Values from experiment

When PbSe (in vacuum, for Se, 923 to 1073 K) is measured, the diffusion prefactor D0 is 2.1e-05 cm²/s. Researchers measured Cu2O (polycrystal, oxygen pressure 1.3e-3 atm, for Cu, 1073 to 1323 K) and found that its diffusion prefactor D0 is 0.044 cm²/s.